| compound | formation enthalpy [kJ/mol], experimental |
|---|---|
| C (diamond, from graphite, 298 K) | 2 |
| BeCl2(H2O)4 (298 K) | -1808.3 |
| Na2UO4 (α, 298.15 K) | -1892.4 |
| As2O5 (298 K) | -920.1 |
| TmI3 (298.15 K) | -567 |
| NiSe | -74.893 |
| Nb2O5 (298 K) | -1901 |
| KMnO4 (Pnma, orthorhombic, H0_2, 298 K) | -813.4 |
| Y2O3 (α, 298 K) | -1905.4 |
| TiF4 (298.15 K) | -1649.3 |
| CdSeO3 (mean for alpha and beta polymorphs, 298.15 K) | -585.1 |
| La2S3 (298 K) | -1180 |